Reported measurements

formula & method & density [g/cm³] \\
\hline
Cu5FeS4 (bornite, given as specific gravity) & experiment & 5.2 \\
KAlSi3O8 (orthoclase, given as specific gravity) & experiment & 2.55 \\
Mn3O4 (hausmannite) & experiment & 4.84 \\
ZnBr2 (orthorhombic, 298 K) & experiment & 4.201 \\
SrS2O6(H2O)4 (298 K) & experiment & 2.373 \\
Cd4SiSe6 (α, monoclinic, experimental density) & experiment & 5.56 \\
Ca3Be2(PO4)2(PO3OH)2(H2O)4 (P21/c, fransoletite) & experiment & 2.53 \\
Na2O2 (P-62m, hexagonal) & experiment & 2.55 \\
ZnTeO3 (experimental, not X-ray density) & experiment & 5.31 \\
S (crystallised) & experiment & 2.07 \\
NiCl2NH4Cl(H2O)6 & experiment & 1.64 \\
Na4(Al4Si8)O24(H2O)11 (gmelinite) & experiment & 2.1 \\
Zn(BPO4(OH)2) (orthorhombic, calculated from X-ray cell) & experiment & 3.13 \\
Ni3(AsO4)2(H2O)8 (annabergite, given as specific gravity) & experiment & 3 \\
U (P42/mnm, beta, tetragonal, calculated from lattice constants, 973 K) & experiment & 18.14 \\
KNO3 (specific gravity) & experiment & 2.1 \\